CdSe (P63mc, wurtzite, in the basal plane, 300 K) by measurement -> static permittivity 9.29